formula & method & Curie temperature [K] \\
\hline
Rb(Zn0.78Li0.15Mn0.07)4As3 & experiment & 24 \\
Co2MnSn & experiment & 826 \\
NiCo2O4 & experiment & 513 \\
Er (transition from antiferromagnetic to ferromagnetic) & experiment & 20 \\
Ni2MnGe (approximate value) & experiment & 320 \\
Ce3Al11 (polycrystal, upper transition; second magnetic transition at lower temperature) & experiment & 6.2 \\
Th2Fe17 (R-3m, Th2Zn17 type) & experiment & 295 \\
La0.8Ca0.2MnO3 (film, epitaxial film, Tc raised relative to bulk) & experiment & 298 \\
MnFeF5(H2O)2 (inverse weberite, ferrimagnetic ordering, printed as TN) & experiment & 40 \\
CrO2 & experiment & 395 \\
LiTbF4 (scheelite) & experiment & 2.9 \\
GdCl3 (hexagonal) & experiment & 2.2 \\
Y3Co0.5Ni12.5B2 & experiment & 94 \\
La(Fe0.90Si0.10)13H1.1 (first-order transition without structural change) & experiment & 287 \\
CdCr2Se4 (spinel) & experiment & 130 \\
Lu2Fe17C2.5 (P63/mmc, Th2Ni17 type, C content approximate) & experiment & 657 \\